CdGeAs2 (4 K) | experimental | band gap 0.57 eV
ZnS (cubic, -43m) | experimental | band gap 3.68 eV
TiO2 (stoichiometric) | experimental | band gap 3.2 eV
ZnTe0.63Se0.37 | experimental | band gap 2.03 eV
In0.71Ga0.29As0.64P0.36 (film, n-type, LPE, 300 K) | experimental | band gap 0.95 eV
HfO2 (film, PEALD, XPS) | experimental | band gap 5.8 eV
NaCl (film, direct, optical absorption) | experimental | band gap 8.4 eV
AlAs (4.2 K) | experimental | band gap 2.24 eV
B0.10Ga0.90As (direct, 0.8 wt% B, diode emission, 300 K) | experimental | band gap 1.36 eV
PbI2 | experimental | band gap 2.4 eV
FeSb2 | experimental | band gap 0.05 eV
MgO (Fm-3m, rocksalt, direct) | experimental | band gap 7.5 eV
GaP (approximate value) | experimental | band gap 2.3 eV
WSi2 (film, hexagonal, from temperature dependence of resistivity, resistivity versus temperature) | experimental | band gap 0.4 eV
SbSBr | experimental | band gap 2.22 eV
Ag2Se (orthorhombic) | experimental | band gap 0.15 eV
Ga2S3 (P63mc, β, hexagonal) | experimental | band gap 2.84 eV
GeO2 (hexagonal, quartz type) | experimental | band gap 6.6 eV
Ga0.496In0.504P (film, direct, spontaneously ordered (CuPt-like, along [111]), PL peak energy, photoluminescence peak, 298 K) | experimental | band gap 1.79 eV
AlP (indirect (X minimum), extrapolated to 0 K, 0 K) | experimental | band gap 2.52 eV
NaTaO3 (Pnma, orthorhombic perovskite) | experimental | band gap 4.0 eV
SrTiO3 (cubic perovskite) | experimental | band gap 3.3 eV
BiTeBr (indirect, absorption edge, 295 K) | experimental | band gap 0.47 eV
SiC (4H, from Varshni fit, 300 K) | experimental | band gap 3.23 eV
InAs | experimental | band gap 0.37 eV
CuCl (γ, direct) | experimental | band gap 3.4 eV
ZnSe (cubic, direct, 300 K) | experimental | band gap 2.7 eV
GaSb (direct, p-type, optical absorption edge, 300 K) | experimental | band gap 0.72 eV
Ga0.68Al0.32As (film, direct, electroreflectance, 300 K) | experimental | band gap 1.8 eV
BaTiO3 | experimental | band gap 3.4 eV
ZnS (bulk) | experimental | band gap 3.6 eV
Cd3P2 (bulk) | experimental | band gap 0.55 eV